{"formula": "Pr0.45Sr0.55MnO3 (A-type layered)", "source": "measured", "magnetic order": "antiferromagnetic"}
{"formula": "FeTi2O5 (4.2 K)", "source": "measured", "magnetic order": "antiferromagnetic"}
{"formula": "Cu2MnGe", "source": "measured", "magnetic order": "ferromagnetic"}
{"formula": "GdCo2 (collinear, Gd and Co spins antiparallel)", "source": "measured", "magnetic order": "ferrimagnetic"}
{"formula": "NaVGe2O6 (monoclinic pyroxene)", "source": "measured", "magnetic order": "antiferromagnetic"}
{"formula": "YFeO3", "source": "measured", "magnetic order": "antiferromagnetic"}
{"formula": "U(Pt0.95Pd0.05)3", "source": "measured", "magnetic order": "antiferromagnetic"}
{"formula": "Mn (α, complex structure)", "source": "measured", "magnetic order": "antiferromagnetic"}
{"formula": "BiFeO3 (298 K)", "source": "measured", "magnetic order": "antiferromagnetic"}
{"formula": "La2CuO4 (orthorhombic, spins slightly canted out of the CuO2 planes)", "source": "measured", "magnetic order": "antiferromagnetic"}
{"formula": "CoNb3S6 (P6322)", "source": "measured", "magnetic order": "antiferromagnetic"}
{"formula": "Dy (below Curie temperature; helical antiferromagnetic above it)", "source": "measured", "magnetic order": "ferromagnetic"}